As measured, ZnO (P63mc, wurtzite, E1(LO)) is found to have a highest zone-centre phonon of 584 cm⁻¹.
As measured, CdSe (P63mc, wurtzite, E1 LO) is found to have a highest zone-centre phonon of 213.9 cm⁻¹.
K2TeCl6 (Raman-active A1g Te-Cl stretch) was studied experimentally, and its highest zone-centre phonon equals 301 cm⁻¹.
As measured, MoO3 (powder, α, orthorhombic, Raman-active modes only) is found to have a highest zone-centre phonon of 995 cm⁻¹.
ZnWO4 (P2/c, wolframite, highest Raman-active mode, Ag; infrared modes not listed, 298 K) was studied experimentally, and its highest zone-centre phonon equals 906.9 cm⁻¹.
ZnF2 (P42/mnm, rutile, B2g, highest Raman-active mode; infrared modes not listed, 298 K) was studied experimentally, and its highest zone-centre phonon equals 522 cm⁻¹.
As measured, MoS2 (2H, A2u infrared-active mode, oscillator fit; highest of the optically active modes, along c, 298 K) is found to have a highest zone-centre phonon of 470 cm⁻¹.
As measured, AgGaSe2 (I-42d, chalcopyrite, LO, Γ5 symmetry, 298 K) is found to have a highest zone-centre phonon of 274 cm⁻¹.
Mg(OH)2 (P-3m1, brucite, A2u O-H stretching mode, IR-active) was studied experimentally, and its highest zone-centre phonon equals 3698 cm⁻¹.
As measured, SiC (6H, LO axial mode, unstressed) is found to have a highest zone-centre phonon of 971.5 cm⁻¹.
As measured, Fe3O4 (magnetite, A1g, highest of the Raman-active modes) is found to have a highest zone-centre phonon of 668 cm⁻¹.
Sn (I41/amd, β-Sn, Γ5 mode, zero-pressure value of fit to pressure data) was studied experimentally, and its highest zone-centre phonon equals 126.6 cm⁻¹.
As measured, TiS3 (Ag mode, 298 K) is found to have a highest zone-centre phonon of 562 cm⁻¹.
As measured, ZrSe3 (Ag mode, 298 K) is found to have a highest zone-centre phonon of 302 cm⁻¹.
As measured, MgF2 (P42/mnm, rutile, A2u LO) is found to have a highest zone-centre phonon of 625 cm⁻¹.
As measured, ZnGeP2 (I-42d, LO, Γ4, 78 K) is found to have a highest zone-centre phonon of 408 cm⁻¹.
As measured, KMgF3 (Pm-3m, cubic perovskite, highest of three infrared-active f1u modes) is found to have a highest zone-centre phonon of 498 cm⁻¹.
CeRu2Al10 (Cmcm, YbFe2Al10 type, highest Raman-active mode, B2g; infrared modes not measured, 298 K) was studied experimentally, and its highest zone-centre phonon equals 443.5 cm⁻¹.
ZnSiAs2 (I-42d, LO, Γ5, 298 K) was studied experimentally, and its highest zone-centre phonon equals 417 cm⁻¹.
AgGaS2 (I-42d, chalcopyrite, LO, B2 mode) was studied experimentally, and its highest zone-centre phonon equals 400 cm⁻¹.
V2O5 (orthorhombic, LO, b2u mode, E parallel b, along b) was studied experimentally, and its highest zone-centre phonon equals 1039.5 cm⁻¹.
Ge (Fd-3m, diamond, 298 K) was studied experimentally, and its highest zone-centre phonon equals 300.7 cm⁻¹.
As measured, CuInS2 (I-42d, chalcopyrite, B2 LO mode) is found to have a highest zone-centre phonon of 352 cm⁻¹.
TiO2 (P42/mnm, rutile, B2g, highest of the Raman-active modes) was studied experimentally, and its highest zone-centre phonon equals 826 cm⁻¹.
As measured, Fe2.4Ti0.6O4 (Fd-3m, inverse spinel, A1g Raman mode) is found to have a highest zone-centre phonon of 647.5 cm⁻¹.
As measured, SnO2 (P42/mnm, rutile, B2g, Raman active) is found to have a highest zone-centre phonon of 782 cm⁻¹.
SrTiO3 (cubic, LO mode, 296 K) was studied experimentally, and its highest zone-centre phonon equals 830 cm⁻¹.
As measured, S (polycrystal, orthorhombic (rhombic), Raman-active Ag internal mode, 300 K) is found to have a highest zone-centre phonon of 473 cm⁻¹.